compound	unit cell (measured)
La0.6Sr0.4Ga0.7Zr0.3O3 (ceramic, orthorhombic perovskite, oxygen-deficient, O3-delta, 298 K)	a = 7.928 Å, b = 5.61 Å, c = 5.603 Å
Yb2SiO5 (B-RE2SiO5 type, B2/b setting)	a = 14.28 Å, b = 10.28 Å, c = 6.653 Å